Measured properties

## KAl3Si3O10(OH)2 (muscovite)
Measured results
shear modulus: 31 GPa

## CsPbCl3 (Pm-3m, cubic perovskite, Hill average of single-crystal constants, 323 K)
Measured results
shear modulus: 5.7 GPa

## W
Measured results
shear modulus: 148 GPa

## GeO2 (amorphous, fused germania)
Measured results
shear modulus: 18 GPa